Experimental results

Ba2La8(SiO4)6O2 (apatite) by measurement -> unit cell a = 9.76 Å, c = 7.3 Å
K2Al2P8O24 (Ga2K2P8O24 type) by measurement -> unit cell a = 5.07 Å, b = 12.27 Å, c = 16.51 Å